Reported measurements

Q: What melting point has been measured for FeTe2 (ε orthorhombic, incongruent (peritectic))?
A: 649 °C.

Task: give the experimental result for ZrC0.97 (Fm-3m, B1).
Answer: melting point 3420 °C

Q: What melting point has been measured for K2Mo2O7?
A: 489 °C.

Q: What melting point has been measured for TiFe2 (congruent)?
A: 1427 °C.

Q: What melting point has been measured for As2Se3?
A: 380 °C.

Task: give the experimental result for CaFe2O4 (incongruent).
Answer: melting point 1216 °C

Q: What melting point has been measured for MgSiO3 (monoclinic)?
A: 1560 °C.

Task: give the experimental result for Ce2S3.
Answer: melting point 2060 °C

Q: What melting point has been measured for Bi2S3 (bismuthinite)?
A: 747 °C.

Task: give the experimental result for NiO (NaCl type).
Answer: melting point 1984 °C

Q: What melting point has been measured for Bi2O3?
A: 811 °C.

Task: give the experimental result for ReOF4 (C2/c).
Answer: melting point 108 °C

Q: What melting point has been measured for BaTiO3 (approximate)?
A: 1620 °C.

Q: What melting point has been measured for Al2O3 (R-3c, ruby, doped with 0.05% Cr)?
A: 2050 °C.

Q: What melting point has been measured for Co2As?
A: 959 °C.

Task: give the experimental result for MgHg (congruent, approximate).
Answer: melting point 630 °C